{"formula": "MgF2 (in the basal plane, 800 K)", "source": "measured", "linear thermal expansion coefficient [10⁻⁶/K]": 15.8}